Laboratory data

Task: give the experimental result for Fe3O4 (cubic ferrite).
Answer: Curie temperature 858 K

Task: give the experimental result for Fe4N (fcc).
Answer: Curie temperature 761 K

Task: give the experimental result for Co2CrAl (Fm-3m, polycrystal, L2_1, annealed 1200 K, 24 h).
Answer: Curie temperature 334 K

Task: give the experimental result for La0.65Ba0.3K0.05MnO3.
Answer: Curie temperature 290 K

Q: What Curie temperature has been measured for La0.78Ag0.22MnO3?
A: 306 K.

Q: What Curie temperature has been measured for Cr0.25Co0.75S2?
A: 335 K.

Task: give the experimental result for Ni0.80Co0.20.
Answer: Curie temperature 870 K

Q: What Curie temperature has been measured for Ho (ferromagnetic to antiferromagnetic transition)?
A: 20 K.

Task: give the experimental result for Fe2O3 (maghemite).
Answer: Curie temperature 880 K

Q: What Curie temperature has been measured for Cd0.1Fe0.9Cr2S4?
A: 165 K.

Task: give the experimental result for Gd0.287Dy0.713.
Answer: Curie temperature 165 K

Task: give the experimental result for Co0.57Ga0.43 (quenched sample).
Answer: Curie temperature 84 K

Task: give the experimental result for Sm2Fe17N3.
Answer: Curie temperature 749 K

Q: What Curie temperature has been measured for Eu3Fe5O12 (Ia-3d, garnet)?
A: 570 K.

Q: What Curie temperature has been measured for PrFeNi4?
A: 263 K.

Q: What Curie temperature has been measured for Cr0.4Mn0.6As?
A: 160 K.

Task: give the experimental result for Fe0.712Ni0.288.
Answer: Curie temperature 373 K

Q: What Curie temperature has been measured for Fe2.9Sn0.1O4 (powder, inverse spinel)?
A: 770 K.

Task: give the experimental result for Ni.
Answer: Curie temperature 631.15 K

Task: give the experimental result for Ba4(Zn1.6Co0.4)Fe36O60 (U-type hexaferrite).
Answer: Curie temperature 673 K

Q: What Curie temperature has been measured for Tb0.6Gd0.4Al2 (in 19 kOe field)?
A: 133 K.

Q: What Curie temperature has been measured for BaNiFe17O27 (W-type hexaferrite)?
A: 790 K.

Task: give the experimental result for Ni85.1Co0.5Fe10.1W3.9 (polycrystal).
Answer: Curie temperature 603 K

Q: What Curie temperature has been measured for CuFe2O4?
A: 710 K.